Measured properties

composition & method & Pockels coefficient [pm/V] \\
\hline
Bi12GeO20 (I23, r41, dc) & experiment & 3.4 \\